Measured properties

Q: What optical gap has been measured for La2Hf2O7 (amorphous, film, indirect, annealed at 900 C, transmittance Tauc plot)?
A: 5.5 eV.